Y₄S₃(Si₂O₇) is a wide-gap material whose band gap is approximately 3.6 eV. InS has a band gap of 1.9 eV.